HfO2 (film, at 8000 nm) by measurement -> refractive index 1.88
Zn3AgInS5 (at 1064 nm, hexagonal, in the basal plane) by measurement -> refractive index 2.31